Q: What electron mobility has been measured for AlN (film, 7.3e+14 carriers per cm³, Si-doped, n-type, Hall, 298 K)?
A: 426 cm²/(V s).

Task: give the experimental result for GaP (intrinsic, low impurity concentration, 400 K).
Answer: electron mobility 100 cm²/(V s)

Task: give the experimental result for Bi2Te3 (film, 5e+19 carriers per cm³, compact PLD film, 298 K).
Answer: electron mobility 102 cm²/(V s)

Q: What electron mobility has been measured for SiO2 (amorphous, film, low-field, approximate)?
A: 30 cm²/(V s).